Experimental results

As measured, BaSe(S2O3)2(H2O)2 (Pnma, for S-S) is found to have a bond length of 2.13 Å. K2MoOCl5 (bond trans to another halogen, for Mo-Cl) was studied experimentally, and its bond length equals 2.4 Å. BaTiO3 (for Ti-O) was studied experimentally, and its bond length equals 2.003 Å. NaI (for Na-I, 298 K) was studied experimentally, and its bond length equals 3.231 Å. As measured, Tl2Ba2CuO6 (Cmce, powder, orthorhombic Tl-2201, for Ba-O, 298 K) is found to have a bond length of 2.721 Å. As measured, CoNb3S6 (P6322, ordered 2s-NbS2 type, Nb(1) site, for Nb-S) is found to have a bond length of 2.47 Å. PdTl2Se2 (Pbam, orthorhombic, for Tl-Se) was studied experimentally, and its bond length equals 3.55 Å. As measured, B2Li1.2Ni2.5 (P6222, for B-B) is found to have a bond length of 1.77 Å. As measured, Ar (fcc, low temperature, for Ar-Ar) is found to have a bond length of 3.75 Å. MgSiO3 (perovskite, mean over octahedral Si site, for Si-O, 298 K) was studied experimentally, and its bond length equals 1.792 Å. Hf (P63/mmc, hcp, for Hf-Hf, 293 K) was studied experimentally, and its bond length equals 3.15 Å. KI (Fm-3m, rock-salt, for K-I, 288 K) was studied experimentally, and its bond length equals 3.526 Å.